{"formula": "Hg0.937Mn0.053Dy0.01Te (300 K)", "source": "measured", "band gap [eV]": 0.09}
{"formula": "CdSiAs2 (I-42d, chalcopyrite, direct, undoped, 300 K)", "source": "measured", "band gap [eV]": 1.52}
{"formula": "PbTe (298 K)", "source": "measured", "band gap [eV]": 0.32}
{"formula": "SiO2 (amorphous, film, REELS onset)", "source": "measured", "band gap [eV]": 8.9}
{"formula": "B (R-3m, β-rhombohedral, thermal gap, extrapolated to 0 K assuming linear shift, intrinsic resistivity slope)", "source": "measured", "band gap [eV]": 1.42}
{"formula": "GaAs (direct, extrapolated to 0 K, optical, 0 K)", "source": "measured", "band gap [eV]": 1.52}
{"formula": "PbS (Fm-3m, NaCl type)", "source": "measured", "band gap [eV]": 0.3}
{"formula": "GaSb (298 K)", "source": "measured", "band gap [eV]": 0.73}
{"formula": "PbS (Fm-3m, halite, 0 K)", "source": "measured", "band gap [eV]": 0.29}
{"formula": "InSe", "source": "measured", "band gap [eV]": 1.2}
{"formula": "ZnS (bulk)", "source": "measured", "band gap [eV]": 3.75}
{"formula": "Sr3Te(Zn2Ge)Ge2O14 (trigonal)", "source": "measured", "band gap [eV]": 4.03}